[measured] PbTe (temperature not stated; quoted for analysis of 6 K experiments): zone-centre LO phonon = 114 cm⁻¹
[measured] PbF2 (Fm-3m, fluorite, 100 K): zone-centre LO phonon = 340 cm⁻¹
[measured] In0.75Ga0.25As (F-43m, polycrystal, zincblende, InAs-type mode, 298 K): zone-centre LO phonon = 237 cm⁻¹
[measured] KBr: zone-centre LO phonon = 168 cm⁻¹
[measured] GaAs (F-43m, zinc blende): zone-centre LO phonon = 297 cm⁻¹
[measured] Si (Fd-3m, diamond, degenerate with TO): zone-centre LO phonon = 520 cm⁻¹
[measured] CdSe (F-43m, zincblende, 300 K): zone-centre LO phonon = 209 cm⁻¹
[measured] AgF (Fm-3m, film, rock-salt, 143 K): zone-centre LO phonon = 322 cm⁻¹
[measured] ZnO (P63mc, wurtzite, E1, bulk): zone-centre LO phonon = 591 cm⁻¹
[measured] CaO (Fm-3m, NaCl type): zone-centre LO phonon = 587 cm⁻¹
[measured] SiC (F-43m, 3C): zone-centre LO phonon = 973 cm⁻¹
[measured] CdS (P63mc, wurtzite, A1, bulk): zone-centre LO phonon = 305 cm⁻¹
[measured] GaN (P63mc, film, wurtzite, A1, n-type, may be plasmon-coupled, 298 K): zone-centre LO phonon = 735 cm⁻¹
[measured] CdS (P63mc, wurtzite, A1): zone-centre LO phonon = 304 cm⁻¹
[measured] RbI (Fm-3m, NaCl type): zone-centre LO phonon = 103 cm⁻¹
[measured] NaCl (derived from TO frequency and measured dielectric constants): zone-centre LO phonon = 265 cm⁻¹
[measured] AlN (P63mc, wurtzite, A1): zone-centre LO phonon = 893 cm⁻¹
[measured] GaN (P63mc, film, wurtzite, E1, 2 um film on sapphire, 298 K): zone-centre LO phonon = 742 cm⁻¹
[measured] ZnO (P63mc, wurtzite, A1, 298 K): zone-centre LO phonon = 576 cm⁻¹
[measured] GaN (P63mc, wurtzite, A1 (E parallel to c)): zone-centre LO phonon = 744 cm⁻¹
[measured] Ge (Fd-3m, diamond, 298 K): zone-centre LO phonon = 301 cm⁻¹
[measured] Si (298 K): zone-centre LO phonon = 517 cm⁻¹
[measured] Ge (Fd-3m, diamond): zone-centre LO phonon = 301 cm⁻¹
[measured] ZnO (P63mc, wurtzite, A1, bulk): zone-centre LO phonon = 574 cm⁻¹
[measured] CdS (wurtzite, A1, 77 K): zone-centre LO phonon = 304 cm⁻¹
[measured] Ga0.52In0.48P (F-43m, film, zincblende, GaP-like mode, random alloy): zone-centre LO phonon = 380 cm⁻¹
[measured] BN (polycrystal, cubic): zone-centre LO phonon = 1300 cm⁻¹
[measured] LiF (film, 298 K): zone-centre LO phonon = 675 cm⁻¹
[measured] ZnS (β): zone-centre LO phonon = 352 cm⁻¹
[measured] CdS (F-43m, zincblende, approximate): zone-centre LO phonon = 305 cm⁻¹
[measured] MgO: zone-centre LO phonon = 725 cm⁻¹
[measured] CdTe0.94Se0.06 (main mode of mixed crystal, 80 K): zone-centre LO phonon = 170 cm⁻¹